Values from experiment

In the laboratory, TiO2 (polycrystal, sample density 4157 kg/m3, 300 K) shows a thermal conductivity of 8.4 W/(m K).
In the laboratory, SiC (ceramic, 293 K) shows a thermal conductivity of 87 W/(m K).
In the laboratory, TiN (Fm-3m, NaCl type) shows a thermal conductivity of 28.9 W/(m K).
In the laboratory, Pt (Fm-3m, 200 K) shows a thermal conductivity of 70 W/(m K).
According to lab measurements, Ag (293 K) has a thermal conductivity of 406.8 W/(m K).
In the laboratory, BeO (highest-purity specimen, 600 K) shows a thermal conductivity of 111 W/(m K).
In the laboratory, ThB4 (tetragonal) shows a thermal conductivity of 15.9 W/(m K).
According to lab measurements, ThO2 (approximate value, 673 K) has a thermal conductivity of 5.8 W/(m K).
In the laboratory, H2O (ice) shows a thermal conductivity of 2 W/(m K).
In the laboratory, Nb4AlC3 (ceramic, highly oriented (textured) sample, along c) shows a thermal conductivity of 14.1 W/(m K).
According to lab measurements, Cu2O (200 K) has a thermal conductivity of 7.3 W/(m K).
According to lab measurements, Be (673 K) has a thermal conductivity of 118 W/(m K).
According to lab measurements, ZrB2 (ceramic, hexagonal, 1273 K) has a thermal conductivity of 55 W/(m K).
In the laboratory, TiN (cubic) shows a thermal conductivity of 22 W/(m K).
In the laboratory, Al (polycrystal, 1145 commercial-purity, annealed, 298 K) shows a thermal conductivity of 230 W/(m K).
According to lab measurements, AlN (ceramic, hot-pressed, 298 K) has a thermal conductivity of 150 W/(m K).